Reported measurements

- Cr2N (P63/mmc, Fe2N type): linear thermal expansion coefficient (experimental) 9.36 10⁻⁶/K
- ZrO2 (monoclinic, along c, 300 to 1383 K): linear thermal expansion coefficient (experimental) 13.6 10⁻⁶/K